Measured properties

Q: What saturation moment per atom has been measured for Gd2Ni7 (probably not fully saturated)?
A: 1.406 μB.

Q: What saturation moment per atom has been measured for NdFe10V2 (I4/mmm, ThMn12 type, 4.2 K)?
A: 1.39 μB.

Q: What saturation moment per atom has been measured for MnB (extrapolated to 0 K, 0 K)?
A: 0.96 μB.

Q: What saturation moment per atom has been measured for Gd2Co7 (crystalline compound, 4.2 K)?
A: 0.267 μB.

Task: give the experimental result for Ni3Al.
Answer: saturation moment per atom 0.0575 μB

Q: What saturation moment per atom has been measured for LaCo5?
A: 1.18 μB.

Q: What saturation moment per atom has been measured for Gd (observed saturation moment)?
A: 7.63 μB.

Q: What saturation moment per atom has been measured for NiFeVO4 (spinel)?
A: 0.1 μB.

Task: give the experimental result for Co (bulk).
Answer: saturation moment per atom 1.72 μB

Q: What saturation moment per atom has been measured for Cu0.5Co0.5Fe2O4 (powder, spinel, room-temperature value, 298 K)?
A: 0.34207 μB.

Q: What saturation moment per atom has been measured for ErCo11Ti (I4/mmm, ThMn12 type, 77 K)?
A: 0.577 μB.

Q: What saturation moment per atom has been measured for MnSi (P213, B20, field-induced saturation at low temperature, not zero-field ferromagnet)?
A: 0.2 μB.

Q: What saturation moment per atom has been measured for Co2MnSi (Fm-3m, L2_1)?
A: 1.24 μB.

Task: give the experimental result for Pd0.986Fe0.014 (Fm-3m, polycrystal, fcc, nominal composition, extrapolated to 0 K, 0 K).
Answer: saturation moment per atom 0.13 μB

Task: give the experimental result for Fe0.925Ir0.075.
Answer: saturation moment per atom 2.28 μB

Q: What saturation moment per atom has been measured for Fe2TiO4 (ulvöspinel, approximate; weak net moment of a nominal antiferromagnet)?
A: 0.029 μB.

Task: give the experimental result for Fe3Si (Fm-3m, D0_3 (AlFe3 type), 6.5 K).
Answer: saturation moment per atom 1.21 μB

Task: give the experimental result for Sm3Fe26.7V2.3H4.8 (C2/m, powder, 298 K).
Answer: saturation moment per atom 1.32 μB

Q: What saturation moment per atom has been measured for Mg1.1Fe1.8Sn0.1O4 (Fd-3m, spinel, slowly cooled)?
A: 0.141 μB.

Q: What saturation moment per atom has been measured for MgFe2O4 (spinel, 0 K)?
A: 0.157 μB.

Q: What saturation moment per atom has been measured for UAsSe (P4/nmm, PbFCl type, along c)?
A: 0.453 μB.

Task: give the experimental result for GdFe3.
Answer: saturation moment per atom 0.4 μB

Q: What saturation moment per atom has been measured for MnB (0 K)?
A: 0.96 μB.

Q: What saturation moment per atom has been measured for TbAl2 (along [111])?
A: 2.97 μB.